{"formula": "MgSiO3 (clinoenstatite, 298 K)", "source": "measured", "standard entropy [cal/(mol K)]": 16}
{"formula": "Se (hexagonal (gray))", "source": "measured", "standard entropy [cal/(mol K)]": 10}